Laboratory data

- Fe0.657Mn0.094Al0.249 (disordered, disordered alloy): saturation moment per atom (experimental) 1.06 μB
- Y3Fe5O12 (Ia-3d, garnet, extrapolated to infinite field and 0 K, 0 K): saturation moment per atom (experimental) 0.248 μB
- ThCu3Mn4O12 (Im-3, powder, perovskite-like): saturation moment per atom (experimental) 0.47 μB
- Mn3Ge (D0_22, composition Mn3.4Ge, 298 K): saturation moment per atom (experimental) 0.23 μB
- Ho (ferromagnetic moment near 0 K, easy axis, along b, 0 K): saturation moment per atom (experimental) 10.34 μB
- SmCo3B2: saturation moment per atom (experimental) 0.0297 μB
- Sr2IrO4 (weak ferromagnetic moment from spin canting, approximate): saturation moment per atom (experimental) 0.02 μB
- ThCu3Mn4O12: saturation moment per atom (experimental) 0.45 μB
- Dy (α', near 0 K): saturation moment per atom (experimental) 10.33 μB
- Fe0.945Pd0.055 (0 K): saturation moment per atom (experimental) 2.19 μB
- Y3Fe4.6Mn0.4O11.6F0.4 (Ia-3d, garnet, 0 K): saturation moment per atom (experimental) 0.25 μB
- YFe11TiN0.8: saturation moment per atom (experimental) 1.57 μB